Measured properties

Task: give the experimental result for Cr0.69Fe0.31 (for Cr, 1223 to 1523 K).
Answer: activation energy of diffusion 316 kJ/mol

Task: give the experimental result for Fe (for Al).
Answer: activation energy of diffusion 228.2 kJ/mol